Ni (373 K) | lab-measured | thermal conductivity 83 W/(m K)
TiB2 (ceramic, 298 K) | lab-measured | thermal conductivity 70 W/(m K)
AlN (pure, approximate value, 298 K) | lab-measured | thermal conductivity 300 W/(m K)
Pu (200 K) | lab-measured | thermal conductivity 4.8 W/(m K)
Bi2Te2.5Se0.5 (n-type, fibre core, 300 K) | lab-measured | thermal conductivity 0.64 W/(m K)
GaN (HVPE bulk, along c, 300 K) | lab-measured | thermal conductivity 251 W/(m K)
CuAlO2 (delafossite, 298 K) | lab-measured | thermal conductivity 3.5 W/(m K)
B4C (1273 K) | lab-measured | thermal conductivity 17 W/(m K)
B4C (363 K) | lab-measured | thermal conductivity 24 W/(m K)
SiO2 (in the basal plane, 273 K) | lab-measured | thermal conductivity 7.2 W/(m K)
MoS2 (film, 4 layers, CVD, in the basal plane, 300 K) | lab-measured | thermal conductivity 37 W/(m K)
SiC (ceramic, engineering ceramic, approximate) | lab-measured | thermal conductivity 84 W/(m K)
Cu (pure) | lab-measured | thermal conductivity 381 W/(m K)
Na0.03Sn0.965Se (polycrystal, lattice part, 783 K) | lab-measured | thermal conductivity 0.07 W/(m K)
Mo2C (hexagonal) | lab-measured | thermal conductivity 22 W/(m K)
Ga (orthorhombic, 293 K) | lab-measured | thermal conductivity 40 W/(m K)
Al (polycrystal, 99.99% Al, annealed, 293 K) | lab-measured | thermal conductivity 243 W/(m K)
AgCl (rocksalt, 295 K) | lab-measured | thermal conductivity 1.1 W/(m K)
Tb (77 K) | lab-measured | thermal conductivity 12 W/(m K)
C (Fd-3m, diamond) | lab-measured | thermal conductivity 1100 W/(m K)
Ca0.9Bi0.1MnO3 (n-type, 1173 K) | lab-measured | thermal conductivity 3.5 W/(m K)
Ca3Co3.9Fe0.1O9 (polycrystal, 300 K) | lab-measured | thermal conductivity 2.2 W/(m K)
CdSiP2 | lab-measured | thermal conductivity 14 W/(m K)
BeO (ceramic, 99.5% purity, density 2.80 g/cm3, 373 K) | lab-measured | thermal conductivity 167 W/(m K)
Al71Pd21Mn8 (quasicrystal, lattice part, Co-doped, 298 K) | lab-measured | thermal conductivity 1.3 W/(m K)
Ni0.889Cr0.111 (composition converted from weight %, 293.15 K) | lab-measured | thermal conductivity 17 W/(m K)
Ca2.5Bi0.5Co4O9 (polycrystal, 300 K) | lab-measured | thermal conductivity 1.1 W/(m K)
W (ITER-grade pure tungsten) | lab-measured | thermal conductivity 160 W/(m K)
Cu (polycrystal, commercial purity (ETP copper), 298 K) | lab-measured | thermal conductivity 391 W/(m K)
VN (cubic) | lab-measured | thermal conductivity 11 W/(m K)
Bi2Te3 (film, pulsed laser deposited, across the film, 298 K) | lab-measured | thermal conductivity 1.1 W/(m K)
Si3N4 (ceramic, β, textured tape-cast, y direction of sheet, 5 mass% Y2O3 additive, annealed 2123 K, along y) | lab-measured | thermal conductivity 75 W/(m K)